Values from experiment

| formula | unit cell, experimental |
|---|---|
| YBa5Cu6O13 (oxygen content 13-δ) | a = 3.8 Å, b = 3.89 Å, c = 22.94 Å |
| Tl2PbFe(NO2)6 (J2_1 or related type) | a = 10.41 Å |
| TmFe4B (P6/mmm, CeCo4B type, 298 K) | a = 5.02 Å |
| LiFeTiO4 (Fd-3m, spinel) | a = 8.34 Å |
| Ga2Pb2Si2O9 | a = 6.95 Å, b = 10.9 Å, c = 9.91 Å |
| MoO3 (film, orthorhombic, CVD film annealed at 300 C in oxygen) | a = 3.96 Å, b = 13.9 Å, c = 3.71 Å |
| Cr2AlC (MAX phase) | a = 2.86 Å, c = 12.8 Å |
| Ti5Ga3 (I4/mcm, D8_m (W5Si3 type)) | c = 5.05 Å |
| HoLiF4 (I41/a, scheelite) | a = 5.16 Å, c = 10.78 Å |
| YbSi1.4 (P6/mmm, AlB2 type, Si-deficient, nominal z about 0.6) | a = 3.76 Å, c = 4.09 Å |
| Sr2IrO4 (I41/acd) | a = 5.49 Å, c = 25.8 Å |
| Bi11CaTi8NbO36 | a = 5.4 Å, b = 5.43 Å, c = 32.81 Å |
| PbMg2 (Fm-3m, fluorite or antifluorite type) | a = 6.85 Å |
| (ZrO2)0.79(Y2O3)0.21 (Fm-3m, cubic fluorite) | a = 5.2 Å |
| Pb0.93Sn0.07Se (Fm-3m, NaCl type, 300 K) | a = 6.12 Å |
| PtSn2 (Fm-3m, fluorite, 298 K) | a = 6.42 Å |
| Er (P63/mmc, hcp, 298 K) | a = 3.56 Å, c = 5.59 Å |
| TaCl4 (powder, orthorhombic) | b = 8.92 Å, c = 6.8 Å |
| Ba5Zn2Fe64O103 (P63/mmc) | c = 125.76 Å |
| Cu1.97La6Si2S14 (hexagonal, 100 K) | a = 10.32 Å, c = 5.8 Å |
| NaNbO3 (orthorhombic perovskite, cell with long axis as a) | a = 15.52 Å, b = 5.57 Å, c = 5.51 Å |
| HoNi4In (F-43m, MgCu4Sn type) | a = 7 Å |
| PrSmPbSi2S8 (trigonal) | a = 8.93 Å, c = 26.49 Å |
| GaSe (9R) | a = 3.75 Å, c = 71.73 Å |